Experiment gives Ni (commercial purity, >99%) a melting point of 1455 °C.
Experiments find that YI3 (BiI3 type, doped with 0.5% Ce) has a melting point of 1004 °C.
Experiment gives LiNH2 a melting point of 390 °C.
Experiment gives Cr2O3 a melting point of 2234 °C.
Experiments find that Ga has a melting point of 29 °C.
Experiments find that ThS2 (approximate) has a melting point of 1904 °C.
Experiment gives KBrF4 (approximate) a melting point of 330 °C.
Experiments find that Cs3Ti2Cl9 has a melting point of 705 °C.
Experiment gives Cd4GeSe6 (incongruent) a melting point of 863 °C.
Experiments find that Au0.85Ni0.15 (95 wt% Au, 5 wt% Ni contact alloy, average value) has a melting point of 1010 °C.
Experiment gives ZnGeP2 a melting point of 1020 °C.
Experiments find that CNBr has a melting point of 52 °C.
Experiment gives Sb a melting point of 630 °C.
Experiments find that Al2O3 has a melting point of 2044 °C.
Experiments find that TiN (cubic) has a melting point of 2920 °C.
Experiment gives LiNO3(H2O)3 a melting point of 30.1 °C.
Experiments find that K2Ag2SnSe4 (monoclinic, congruent, approximate) has a melting point of 510 °C.
Experiments find that S (orthorhombic, metastable melting, triple point with liquid and vapour) has a melting point of 115 °C.
Experiments find that ZrRh has a melting point of 1910 °C.
Experiments find that TiC (cubic) has a melting point of 3147 °C.
Experiments find that H2S has a melting point of -82.3 °C.
Experiment gives NdGa4Se7.5 (congruent) a melting point of 1189 °C.
Experiment gives Te (hexagonal) a melting point of 449.6 °C.
Experiments find that Cr0.92W0.08 (approximate, minimum of liquidus curve) has a melting point of 1800 °C.
Experiments find that DyCl3 has a melting point of 655 °C.
Experiment gives TaB (congruent) a melting point of 3090 °C.
Experiments find that ZrPd has a melting point of 1600 °C.
Experiments find that S4N2 has a melting point of 23 °C.
Experiments find that MoP (P-6m2, WC type) has a melting point of 1480 °C.
Experiments find that Pt0.779Rh0.221 has a melting point of 1860 °C.
Experiments find that YSb (cubic) has a melting point of 2310 °C.
Experiments find that FeV2O4 (spinel, approximate value) has a melting point of 1700 °C.